Reported measurements

formula, source, thermal conductivity [W/(m K)]
"Be (P63/mmc, cph, 293 to 373 K)", measured, 194
"Si3N4 (ceramic, 298 K)", measured, 12.56
Y3Al5O12 (garnet), measured, 9.8
"Al2O3 (ceramic, insulating substrate material)", measured, 20
Al (273 to 373 K), measured, 218
"Cu0.71Zn0.29 (70Cu-30Zn brass by weight, 273 K)", measured, 96.9
"SiC (6H, semi-insulating, along c, 850 K)", measured, 78
"Na0.88Ca0.12Al1.12Si2.88O8 (albite, 298 K)", measured, 2.02
"BN (ceramic, hexagonal, hot-pressed, perpendicular to pressing, 973 K)", measured, 27.2
Rb, measured, 58
"Fe (highest-purity specimen, 1200 K)", measured, 28
I (293 K), measured, 0.435